LaCu2Si2 is a metallic conductor, and has no band gap.

The band gap of LaIrSi is 0 eV, as it is metallic.